CoGe2
Band-gap energy: 0 eV

V3Ge2
Band-gap energy: 0 eV